Experimental results

Cu (fcc, high-angle) by measurement -> grain-boundary energy 0.62 J/m²